Reported measurements

When GaP (near the band gap, on its long-wavelength side, 300 K) is measured, the refractive index is 3.3.

Researchers measured Lu2SiO5 (Ce-doped scintillator, emission peak 420 nm) and found that its refractive index is 1.82.

Researchers measured Al2O3 (film, at 550 nm, substrate at 300 C) and found that its refractive index is 1.62.

When KGd(WO4)2 (at 1064 nm, monoclinic, least principal value) is measured, the refractive index is 1.98.

When C (Fd-3m, at 190 nm, diamond) is measured, the refractive index is 2.94.

Researchers measured Na2Zr(PO4)(CO3)(OH)(H2O)2 (C2/m, at 589 nm, voggite, greatest principal value) and found that its refractive index is 1.622.

When Al(OH)3 (at 589 nm, greatest principal value) is measured, the refractive index is 1.595.

When Y3Al5O12 (mean index) is measured, the refractive index is 1.833.

When Zn (at 366 nm) is measured, the refractive index is 0.498.

When SrS2O6(H2O)4 (P62, at 589 nm, hexagonal, in the basal plane) is measured, the refractive index is 1.5296.

When KAlSi3O8 (at 589 nm, microcline (triclinic, ordered), middle principal value) is measured, the refractive index is 1.518.

Researchers measured Na2Cu(SO4)2(H2O)2 (at 589 nm, kroehnkite, least principal value) and found that its refractive index is 1.544.

Researchers measured SiO2 (at 589 nm, keatite (tetragonal), along c) and found that its refractive index is 1.513.

Researchers measured KAlSi2O6 (at 589 nm, leucite, greatest principal value) and found that its refractive index is 1.509.

Researchers measured NH4Gd(SeO4)2 (at 589 nm, middle principal value) and found that its refractive index is 1.696.

When CaSO4 (Cmcm, at 589 nm, anhydrite, least principal value) is measured, the refractive index is 1.571.

Researchers measured Na2SiO3(H2O)6 (at 589 nm, β, middle principal value) and found that its refractive index is 1.475.

Researchers measured Ca5MgB24O42(H2O)30 (at 589 nm, wardsmithite, in the basal plane) and found that its refractive index is 1.49.

When NH4NO3 (at 589 nm, orthorhombic, greatest principal value) is measured, the refractive index is 1.637.

When SiO2 (at 627.8 nm, quartz, absolute index (relative to vacuum), along c, 1038 K) is measured, the refractive index is 1.5416.

When Ba(UO2)2(PO4)2(H2O)6 (at 589 nm, in the basal plane) is measured, the refractive index is 1.621.

Researchers measured KHSO4 (at 589 nm, mercallite, least principal value) and found that its refractive index is 1.445.

When LiKSO4 (at 486 nm, along c) is measured, the refractive index is 1.4762.

Researchers measured BaTiO3 (at 1000 nm, in the basal plane) and found that its refractive index is 2.338.